Measured properties

Ca5(PO4)3F (hexagonal, along a) | experimental | linear thermal expansion coefficient 8.5 10⁻⁶/K
C (diamond, natural diamond) | experimental | linear thermal expansion coefficient 1.1 10⁻⁶/K